Measured properties

composition, source, density [g/cm³]
PbF2 (α), measured, 8.24